Researchers measured Al2SiO5 (kyanite) and found that its density is 3550 kg/m³.
Researchers measured B (representative value) and found that its density is 2300 kg/m³.
When MgWO4 (P2/c) is measured, the density is 6841 kg/m³.
When Sn (tetragonal, solid at the melting point, 505 K) is measured, the density is 7166 kg/m³.
When CdSe (P63mc, wurtzite) is measured, the density is 5660 kg/m³.
When Ca12Al14O32(OH)2 is measured, the density is 2716 kg/m³.
When SiC (ceramic, representative engineering ceramic) is measured, the density is 3200 kg/m³.
Researchers measured Te (γ-Se type) and found that its density is 6237 kg/m³.
When SiC (high-purity CVD, unirradiated, 298 K) is measured, the density is 3200 kg/m³.
When Ca5(Si5O16H2)(H2O)4 (1.1-nm tobermorite (normal), orthorhombic, pseudocell, typical data) is measured, the density is 2380 kg/m³.
When Ca2(HSiO4)(OH) (P212121, α-dicalcium silicate hydrate) is measured, the density is 2723 kg/m³.
Researchers measured Al2TiO5 (Cmcm, tialite) and found that its density is 3770 kg/m³.
When Re (293 K) is measured, the density is 21020 kg/m³.
Researchers measured Pu (β, 463 K) and found that its density is 17770 kg/m³.
When Mo (800 K) is measured, the density is 10110 kg/m³.
When SnTe (cubic, 300 K) is measured, the density is 6383 kg/m³.